{"formula": "Be (along c, 298 K)", "source": "experimental", "linear thermal expansion coefficient [10⁻⁶/K]": 9.4}
{"formula": "ZnS (cubic, 300 K)", "source": "experimental", "linear thermal expansion coefficient [10⁻⁶/K]": 6.8}
{"formula": "MgAl2O4 (ceramic)", "source": "experimental", "linear thermal expansion coefficient [10⁻⁶/K]": 7.2}
{"formula": "CuAlO2 (R-3m, delafossite, along a)", "source": "experimental", "linear thermal expansion coefficient [10⁻⁶/K]": 11}
{"formula": "ZrO2 (monoclinic, 473 to 1353 K)", "source": "experimental", "linear thermal expansion coefficient [10⁻⁶/K]": 8}
{"formula": "Si3N4 (ceramic, engine ceramic)", "source": "experimental", "linear thermal expansion coefficient [10⁻⁶/K]": 3.2}
{"formula": "GaN (substrate)", "source": "experimental", "linear thermal expansion coefficient [10⁻⁶/K]": 5.6}
{"formula": "Si3N4 (hexagonal, whisker)", "source": "experimental", "linear thermal expansion coefficient [10⁻⁶/K]": 3}
{"formula": "Al2O3 (hexagonal)", "source": "experimental", "linear thermal expansion coefficient [10⁻⁶/K]": 7.92}
{"formula": "Ba (bcc)", "source": "experimental", "linear thermal expansion coefficient [10⁻⁶/K]": 20.7}
{"formula": "Si (473 K)", "source": "experimental", "linear thermal expansion coefficient [10⁻⁶/K]": 3.4}
{"formula": "LiAlSi2O6 (keatite type, along c, 293 to 1073 K)", "source": "experimental", "linear thermal expansion coefficient [10⁻⁶/K]": 7.9}
{"formula": "Ag2S (P21/c, acanthite, bulk, 298 K)", "source": "experimental", "linear thermal expansion coefficient [10⁻⁶/K]": 20}
{"formula": "LiTaO3 (along a, 273 to 383 K)", "source": "experimental", "linear thermal expansion coefficient [10⁻⁶/K]": 16.1}
{"formula": "PuO2 (Fm-3m, fluorite)", "source": "experimental", "linear thermal expansion coefficient [10⁻⁶/K]": 10.9}
{"formula": "LiF (273 to 373 K)", "source": "experimental", "linear thermal expansion coefficient [10⁻⁶/K]": 37}
{"formula": "Nd1.50Y0.50(WO4)3 (mean linear)", "source": "experimental", "linear thermal expansion coefficient [10⁻⁶/K]": 5.63}
{"formula": "HfO2 (ceramic, monoclinic, mean up to the upper temperature)", "source": "experimental", "linear thermal expansion coefficient [10⁻⁶/K]": 6.4}
{"formula": "SrF2 (Fm-3m, powder, fluorite, 438 K)", "source": "experimental", "linear thermal expansion coefficient [10⁻⁶/K]": 17.39}
{"formula": "ThS (273 to 773 K)", "source": "experimental", "linear thermal expansion coefficient [10⁻⁶/K]": 9.5}
{"formula": "GaAs (lightly doped, 300 K)", "source": "experimental", "linear thermal expansion coefficient [10⁻⁶/K]": 5.9}
{"formula": "Pt (Fm-3m, fcc, 298 to 2043 K)", "source": "experimental", "linear thermal expansion coefficient [10⁻⁶/K]": 11.69}
{"formula": "VO2 (P42/mnm, rutile, metallic phase, just above the 340 K transition, along c)", "source": "experimental", "linear thermal expansion coefficient [10⁻⁶/K]": 30.48}
{"formula": "BN (cubic, 75 K)", "source": "experimental", "linear thermal expansion coefficient [10⁻⁶/K]": 0.1}